Reported measurements

Si (diamond, 298 K) by measurement -> heat capacity 19.7 J/(mol K)